{"formula": "C (Fd-3m, film, diamond, oxidised surface, B-doped CVD layer, with Pt)", "source": "measured", "Schottky barrier for holes [eV]": 2}
{"formula": "Si (p-type Si, approximate value, with PtSi)", "source": "measured", "Schottky barrier for holes [eV]": 0.2}
{"formula": "GaN (p-type, chemically cleaned, air-exposed, with Ni)", "source": "measured", "Schottky barrier for holes [eV]": 1.9}
{"formula": "AlSb (interface Fermi level relative to valence band maximum, with Au)", "source": "measured", "Schottky barrier for holes [eV]": 0.55}
{"formula": "Si (with Ti, 300 K)", "source": "measured", "Schottky barrier for holes [eV]": 0.61}
{"formula": "GaP (Fermi level above valence maximum at interface, from Schottky barrier data, with Al)", "source": "measured", "Schottky barrier for holes [eV]": 1.17}
{"formula": "Si (conventional Al/p-Si contact without interlayer, with Al)", "source": "measured", "Schottky barrier for holes [eV]": 0.58}
{"formula": "Si (p-type, optical barrier height, with NiSi)", "source": "measured", "Schottky barrier for holes [eV]": 0.4}
{"formula": "ZnSe (interface Fermi level relative to valence-band maximum, with Au)", "source": "measured", "Schottky barrier for holes [eV]": 1.34}
{"formula": "InP ((100) face, p-type, chemically etched surface, with Al, 300 K)", "source": "measured", "Schottky barrier for holes [eV]": 0.92}
{"formula": "Si ((001) face, laterally homogeneous, image-force corrected, with CrSi2)", "source": "measured", "Schottky barrier for holes [eV]": 0.45}
{"formula": "GaAs ((100) face, 8e+16 carriers per cm³, p-type, clean interface, image-force corrected, with Au, 298 K)", "source": "measured", "Schottky barrier for holes [eV]": 0.5}
{"formula": "Si ((100) face, p-type Si, silicide is YbSi2-x, ideality factor 1.04, with YbSi2, 298 K)", "source": "measured", "Schottky barrier for holes [eV]": 0.82}
{"formula": "Si ((111) face, p-type, hydrogen monolayer at (1x1) interface, effective barrier extrapolated to image-force ideality factor, with Pb)", "source": "measured", "Schottky barrier for holes [eV]": 0.71}
{"formula": "Si (p-type, back-sputtered surface, with PtSi, 300 K)", "source": "measured", "Schottky barrier for holes [eV]": 0.2}
{"formula": "Si (p-type, thick PtSi film, detector array, with PtSi)", "source": "measured", "Schottky barrier for holes [eV]": 0.27}
{"formula": "Si (p-type, from temperature variation of saturation current, with Cu)", "source": "measured", "Schottky barrier for holes [eV]": 0.47}
{"formula": "C (Fd-3m, (111) face, diamond, B-doped type IIb, vacuum annealed (1x1) surface, with Au)", "source": "measured", "Schottky barrier for holes [eV]": 1.3}
{"formula": "Si ((111) face, p-type, hydrogen-terminated interface (H-1x1), extrapolated to image-force ideality factor, with Pb, 298 K)", "source": "measured", "Schottky barrier for holes [eV]": 0.71}
{"formula": "Si (p-type, with Pb, 300 K)", "source": "measured", "Schottky barrier for holes [eV]": 0.55}
{"formula": "GaAs ((110) face, in situ cleaved, p-type, with Au)", "source": "measured", "Schottky barrier for holes [eV]": 0.2}
{"formula": "Si ((100) face, p-type Si, silicide is ErSi2-x, ideality factor 1.57, with ErSi2, 298 K)", "source": "measured", "Schottky barrier for holes [eV]": 0.71}
{"formula": "Si (p-type, with PtSi)", "source": "measured", "Schottky barrier for holes [eV]": 0.2}
{"formula": "Si (p-type, no implant, with Ti)", "source": "measured", "Schottky barrier for holes [eV]": 0.59}
{"formula": "GaP (p-type)", "source": "measured", "Schottky barrier for holes [eV]": 0.94}
{"formula": "Si ((100) face, p-type, annealed at 673 K for 30 min, Cu reacted to copper-rich silicide, with Cu, 95 to 290 K)", "source": "measured", "Schottky barrier for holes [eV]": 0.49}
{"formula": "ZrO2 ((001) face, cubic, yttria-stabilised, about 0.5 monolayer Al at interface, with Ni)", "source": "measured", "Schottky barrier for holes [eV]": 3.76}
{"formula": "Si (p-type Si, epitaxial MBE contact, not corrected for image force, with ErSi2)", "source": "measured", "Schottky barrier for holes [eV]": 0.74}
{"formula": "Si ((111) face, type A epitaxial NiSi2, with NiSi2)", "source": "measured", "Schottky barrier for holes [eV]": 0.47}
{"formula": "Si (p-type Si, with Au)", "source": "measured", "Schottky barrier for holes [eV]": 0.34}
{"formula": "CdTe (p-type, Br2-methanol-etched surface, with Cu)", "source": "measured", "Schottky barrier for holes [eV]": 0.65}
{"formula": "GaAs ((100) face, p-type, with Ni)", "source": "measured", "Schottky barrier for holes [eV]": 0.62}